- Al2O3 (ceramic, 96% purity): breakdown field (experimental) 0.1 MV/cm
- BaTiO3 (film, polycrystalline film on Si): breakdown field (experimental) 1 MV/cm
- Bi3NbO7 (film, 140 nm thick film): breakdown field (experimental) 3.6 MV/cm
- SiC (10H, avalanche breakdown, along c): breakdown field (experimental) 4.6 MV/cm
- SiO2 (amorphous, approximate, 300 K): breakdown field (experimental) 6 MV/cm
- MgO (film, at 5 mA/cm2, grown at low temperature on n-GaN): breakdown field (experimental) 1 MV/cm
- Al2O3 (ceramic, 99.5% alumina, AC dielectric strength at 60 Hz): breakdown field (experimental) 0.087 MV/cm
- SiO2 (amorphous, film, thermal oxide grown at 1100 C): breakdown field (experimental) 10 MV/cm
- SiC (P63mc, 6H, donor doping 1e17 cm-3): breakdown field (experimental) 2.4 MV/cm
- Si3N4 (amorphous, film, plasma-deposited film): breakdown field (experimental) 5 MV/cm
- Ge (Fd-3m, diamond, approximate, 300 K): breakdown field (experimental) 0.08 MV/cm
- KCl (static (DC) field): breakdown field (experimental) 1 MV/cm
- AlN: breakdown field (experimental) 1.4 MV/cm
- Al2O3 (ceramic, dc, 99.5% Al2O3, 0.63 cm thick, 298 K): breakdown field (experimental) 0.18 MV/cm
- GaAs: breakdown field (experimental) 0.42 MV/cm
- C (diamond): breakdown field (experimental) 5 MV/cm